Experimental results

## Ge (infrared material)
Lab-measured results
refractive index: 4.0032

## PbCrO4 (at 589 nm, crocoite, single value)
Lab-measured results
refractive index: 2.36

## InSb
Lab-measured results
refractive index: 3.9

## Na2Al2Si3O10(H2O)2 (at 589 nm, natrolite, greatest principal value)
Lab-measured results
refractive index: 1.49

## Na2SiO3 (at 589 nm)
Lab-measured results
refractive index: 1.52

## Y3Al5O12 (along [111])
Lab-measured results
refractive index: 1.81

## LiInS2 (at 10000 nm, as-grown, middle principal value)
Lab-measured results
refractive index: 2.0666

## Ca16Al8(OH)54(CO3)(H2O)21 (at 589 nm, hydrocalumite, greatest principal value)
Lab-measured results
refractive index: 1.557

## Si3N4 (film)
Lab-measured results
refractive index: 2.1

## MnWO4 (at 852.1 nm, greatest principal value)
Lab-measured results
refractive index: 2.283

## HfO2 (film, at 600 nm, polycrystalline film)
Lab-measured results
refractive index: 2.046

## ZnBr2 (at 589 nm, least principal value)
Lab-measured results
refractive index: 1.825

## CuCl (at 546.1 nm, 300 K)
Lab-measured results
refractive index: 1.93

## Cr (at 398 nm, polished bulk mirror)
Lab-measured results
refractive index: 1.72

## Mg3(PO4)2(H2O)8 (at 589 nm, bobierite, middle principal value)
Lab-measured results
refractive index: 1.52

## Fe3(OH)3(PO4)2(H2O)5 (at 589 nm, middle principal value)
Lab-measured results
refractive index: 1.675

## CoDyF5 (at 589 nm, middle principal value)
Lab-measured results
refractive index: 1.562

## BeAl2O4 (alexandrite, Cr-doped laser crystal)
Lab-measured results
refractive index: 1.74

## ZrO2 (film, sputtered film, visible range)
Lab-measured results
refractive index: 2.15

## BaTiO3 (at 514 nm, along c)
Lab-measured results
refractive index: 2.42

## HIO3 (α)
Lab-measured results
refractive index: 1.9

## Fe3(OH)2Si4O10 (at 589 nm, minnesotaite, least principal value)
Lab-measured results
refractive index: 1.586

## Al2Si2O5(OH)4 (powder, kaolin, typical pigment, single average value)
Lab-measured results
refractive index: 1.56

## CdS (at 600 nm, uniaxial crystal, in the basal plane)
Lab-measured results
refractive index: 2.493

## LiNbO3 (at 420 nm, grown from stoichiometric melt, Li/Nb = 1.000, in the basal plane, 293 K)
Lab-measured results
refractive index: 2.4089

## K2HfF6 (C2/c, at 589 nm, monoclinic, greatest principal value)
Lab-measured results
refractive index: 1.461

## Cs (at 488 nm)
Lab-measured results
refractive index: 0.315

## Al2O3 (R-3c, sapphire, approximate)
Lab-measured results
refractive index: 1.8

## MnSeI2 (cubic, black stable modification)
Lab-measured results
refractive index: 2

## CuAlSe2 (at 2000 nm, along c)
Lab-measured results
refractive index: 2.4734

## P (at 589 nm, triclinic, greatest principal value)
Lab-measured results
refractive index: 3.21

## As2Se3 (amorphous, at 10000 nm)
Lab-measured results
refractive index: 2.7691